Q: What resistivity has been measured for ZrC0.70 (298 K)?
A: 155 μΩ cm.